By experiment, one obtains for SbSI (relative to BaSnO3 source, for Sb, 77 K) an isomer shift of -15 mm/s.